Experiment gives Bi2Sr2Ca2Cu3O10 (film, 2223, zero resistance; film also contains 2212 phase) a superconducting temperature of 107 K. Experiment gives C8Rb a superconducting temperature of 0.03 K. Experiments find that NaC2 (intercalated under pressure) has a superconducting temperature of 5 K. Experiment gives YFeAsO0.9F0.1 (P4/nmm, ZrCuSiAs type) a superconducting temperature of 10 K. Experiment gives B2Ru3Th (P6/mmm, hP6 (CaCu5 type)) a superconducting temperature of 1.79 K. Experiments find that Bi3Rh (orthorhombic (NiB3 type)) has a superconducting temperature of 3.2 K. Experiment gives CaLaBa(Cu0.95Fe0.05)3O7 (P4/mmm, polycrystal, tetragonal, fresh sample) a superconducting temperature of 40 K. Experiments find that Ti49Nb1V50 (polycrystal, homogenized 1400 C and quenched) has a superconducting temperature of 7.5 K. Experiment gives AuNb3 (A2) a superconducting temperature of 1.2 K. Experiments find that Bi2Sr2CaCu2O8 (polycrystal, before Li intercalation) has a superconducting temperature of 74 K. Experiments find that Tl2Ba2CaCu2O8 (film, Tl-2212, epitaxial film on CeO2-buffered sapphire) has a superconducting temperature of 97.5 K. Experiment gives ErBa2Cu3O7 (orthorhombic YBa2Cu3O7 type, resistive midpoint, oxygen content 7-y) a superconducting temperature of 92.4 K. Experiments find that Bi2.1Sr1.9CaCu2O8.17 (ceramic, Bi-2212) has a superconducting temperature of 90 K. Experiments find that Ba0.13WO3 (tungsten bronze) has a superconducting temperature of 1.9 K. Experiment gives LuRuB2 (powder, LuRuB2 type) a superconducting temperature of 10.2 K. Experiment gives Tl0.6Pb0.2Bi0.2Sr1.8Ba0.2Ca2Cu3O9 (P4/mmm, ceramic, Tl-1223, as-synthesized, diamagnetic onset, nominal composition) a superconducting temperature of 115 K.